compound & method & Young's modulus [GPa] \\
\hline
SiC (ceramic, hot-pressed, over 99% dense) & experiment & 440 \\
Co56Ta9B35 (amorphous) & experiment & 247 \\